According to lab measurements, Na2SO4(H2O)10 (298 K) has a formation enthalpy of -4324 kJ/mol.

According to lab measurements, Nb2O5 has a formation enthalpy of -1896.5 kJ/mol.

According to lab measurements, Fe3O4 has a formation enthalpy of -1060 kJ/mol.

According to lab measurements, BeF2 (298 K) has a formation enthalpy of -1027.4 kJ/mol.

In the laboratory, BiK3 shows a formation enthalpy of -226.5 kJ/mol.

In the laboratory, Al2Se3 (hexagonal, 298.15 K) shows a formation enthalpy of -567 kJ/mol.

According to lab measurements, DyCl3 (298 K) has a formation enthalpy of -996 kJ/mol.

According to lab measurements, SiO2 (stishovite, tetragonal, 298 K) has a formation enthalpy of -861.3 kJ/mol.

In the laboratory, DyCl3 (298.15 K) shows a formation enthalpy of -990 kJ/mol.

In the laboratory, Tl2O3 shows a formation enthalpy of -395 kJ/mol.

According to lab measurements, PCl5 (298 K) has a formation enthalpy of -443.5 kJ/mol.

According to lab measurements, FeSi (298 K) has a formation enthalpy of -78.5 kJ/mol.

In the laboratory, Sb2S3 (298 K) shows a formation enthalpy of -141.8 kJ/mol.

In the laboratory, HBO2 (β, 298 K) shows a formation enthalpy of -794.3 kJ/mol.

In the laboratory, Fe3P (tetragonal) shows a formation enthalpy of -163 kJ/mol.

In the laboratory, FePO4 (298 K) shows a formation enthalpy of -1297.5 kJ/mol.

In the laboratory, ErOCl (298 K) shows a formation enthalpy of -991 kJ/mol.

In the laboratory, BaS (Fm-3m, NaCl type, 298 K) shows a formation enthalpy of -443.5 kJ/mol.

In the laboratory, C (Fd-3m, diamond, relative to graphite, 298 K) shows a formation enthalpy of 2.1 kJ/mol.

According to lab measurements, ThN (298 K) has a formation enthalpy of -391.2 kJ/mol.

According to lab measurements, FeOCl (rhombic, 298 K) has a formation enthalpy of -408.4 kJ/mol.

In the laboratory, Mg(NO3)2 (298 K) shows a formation enthalpy of -791 kJ/mol.

In the laboratory, CoCl2 (hexagonal, 298 K) shows a formation enthalpy of -325.5 kJ/mol.

According to lab measurements, Nb2O5 (298 K) has a formation enthalpy of -1900 kJ/mol.

According to lab measurements, UO3 (β, 298 K) has a formation enthalpy of -1225 kJ/mol.

According to lab measurements, UO2F2 (R-3m, 298.15 K) has a formation enthalpy of -1648.1 kJ/mol.

In the laboratory, AlI3 (298 K) shows a formation enthalpy of -303 kJ/mol.

According to lab measurements, Ca3(PO4)2 (298 K) has a formation enthalpy of -4137 kJ/mol.

According to lab measurements, Sc(OH)3 (298.15 K) has a formation enthalpy of -1364 kJ/mol.

In the laboratory, ZnTeO3 (crystalline) shows a formation enthalpy of -717.4 kJ/mol.

In the laboratory, UPO5 (powder, 298.15 K) shows a formation enthalpy of -2064 kJ/mol.

According to lab measurements, PbCO3 (orthorhombic, 298 K) has a formation enthalpy of -699.6 kJ/mol.